Reported measurements

composition & method & Debye temperature [K] \\
\hline
Ce0.4Y0.6Pd3 (calorimetric) & experiment & 341 \\
Au (approximate, rounded value) & experiment & 170 \\
InSb (F-43m, sphalerite, from elastic moduli, elastic, 0 K) & experiment & 202 \\
Ta (low-temperature limit Θ0, calorimetric, 1 to 20 K) & experiment & 246 \\
Na (Im-3m, bcc, calorimetric) & experiment & 160 \\
Bi2Te3 (measured at about half the Debye temperature) & experiment & 155 \\
Sr (low-temperature value) & experiment & 147 \\
VO1.998 (powder, from heat capacity at 150 K, semiconducting phase, calorimetric, 150 K) & experiment & 890 \\